Measured properties

MnO (NaCl type, for Mn-O) by measurement -> bond length 2.22 Å
Li2SnO3 (C2/c, β, for Li-O) by measurement -> bond length 2.14 Å
CaGaN (NbCrN type, for Ga-Ga) by measurement -> bond length 2.83 Å
K2NaCrF6 (Fm-3m, elpasolite, for Cr-F) by measurement -> bond length 1.908 Å